LuI3
Bandgap: 4.2 eV

CsMgI3
Bandgap: 4.8 eV